Values from experiment

As measured, Mg1.575Fe5.425Si8O22(OH)2 (at 589 nm, cummingtonite, monoclinic, greatest principal value) is found to have a refractive index of 1.704.

As measured, CaF2 (at 4000 nm, Irtran 3, 298 K) is found to have a refractive index of 1.41.

As measured, NH4Al(SO4)2(H2O)12 (at 486.1 nm, cubic (ammonia alum)) is found to have a refractive index of 1.4648.

As measured, C (Fd-3m, at 656 nm, diamond, relative to air, 293 K) is found to have a refractive index of 2.41.

TiO2 (Pbca, at 589 nm, brookite, natural mineral with trace impurities, least principal value) was studied experimentally, and its refractive index equals 2.59.

As measured, Bi4Si3O12 (at 632.8 nm) is found to have a refractive index of 2.05.

As measured, KNO3 (greatest principal value) is found to have a refractive index of 1.4994.

As measured, Cs2(UO2)Cl4 (at 589 nm, greatest principal value) is found to have a refractive index of 1.695.

As measured, Ca6Si10O26(H2O)3 (at 589 nm, truscottite, mean index) is found to have a refractive index of 1.55.

As measured, NaAlSi2O6(H2O) (at 589 nm, analcime, approximate typical value, isotropic) is found to have a refractive index of 1.487.

As measured, Fe2(SO4)3 (at 589 nm, biaxial form, middle principal value) is found to have a refractive index of 1.814.

As measured, AlAs (film, epitaxial single crystal) is found to have a refractive index of 2.95.

Fe2(SO4)3(H2O)7 (P21/c, at 589 nm, kornelite, greatest principal value) was studied experimentally, and its refractive index equals 1.64.

As measured, KAlSi3O8 (microcline, mean of principal indices) is found to have a refractive index of 1.52.

Ca4B10O19(H2O)7 (at 589 nm, priceite, least principal value) was studied experimentally, and its refractive index equals 1.573.

As measured, CaMgSi1.83Ti0.17O6 (at 589 nm, diopside, 10 wt% CaMgTi2O6 in diopside, greatest principal value) is found to have a refractive index of 1.73.